Reported measurements

[lab-measured] ((K0.5Na0.5)NbO3)0.92(BaZrO3)0.06((Bi0.5Li0.5)TiO3)0.02 (ceramic, 001-textured, F001 88%): ferroelectric Curie temperature = 251 °C
[lab-measured] Na0.5Bi0.5TiO3 (ceramic, perovskite, relaxor, diffuse phase transition): ferroelectric Curie temperature = 320 °C
[lab-measured] CaBi4Ti3.95Nb0.05O15 (with 0.2 wt% MnO2 added): ferroelectric Curie temperature = 790 °C
[lab-measured] PbZr0.57Ti0.43O3 (ceramic, sintered in oxygen): ferroelectric Curie temperature = 379 °C